Measured properties

- SnI4 (cubic): unit cell (measured) a = 12.273 Å
- Cs3Sc2Cl9 (R-3c, Cs3Tl2Cl9 type): unit cell (measured) a = 12.707 Å, c = 18.117 Å
- Na2Mg3Al2Si8O22(OH)2 (glaucophane II): unit cell (measured) b = 17.73 Å, c = 5.28 Å
- ThSb2 (P4/nmm, C38): unit cell (measured) a = 4.34 Å, c = 9.15 Å
- BiOF (P4/nmm, zavaritskite): unit cell (measured) a = 3.75 Å, c = 6.23 Å
- KCaPO4 (hexagonal): unit cell (measured) a = 10.62 Å, c = 5.862 Å
- Na2S2O6(H2O)2: unit cell (measured) a = 10.62 Å, b = 10.75 Å, c = 6.42 Å
- FeOOH (δ): unit cell (measured) a = 2.95 Å, c = 4.5 Å
- Pd3Sn2 (P63/mmc, Ni2In type): unit cell (measured) a = 4.399 Å, c = 5.666 Å
- Ca2.4Th0.6Zr2Fe2.93O12 (I41/acd, tetragonal garnet): unit cell (measured) a = 12.755 Å, c = 12.759 Å
- LiBi (P4/mmm, tetragonally distorted CsCl (AuCu type), CsCl-like cell, one formula unit): unit cell (measured) a = 3.361 Å
- PbN2S2(NH3) (monoclinic): unit cell (measured) a = 5.671 Å
- Cu2P4O12 (cyclotetraphosphate, monoclinic C2/c): unit cell (measured) a = 12.56 Å, b = 8.088 Å, c = 9.574 Å
- BaB12H12(H2O)6: unit cell (measured) a = 11.88 Å, b = 9.185 Å, c = 14.02 Å
- HoH0.20 (645 K): unit cell (measured) a = 3.609 Å, c = 5.699 Å
- (NH4)2(VO)3(P2O7)2 (α, Pnam setting): unit cell (measured) a = 17.497 Å, b = 11.366 Å, c = 7.277 Å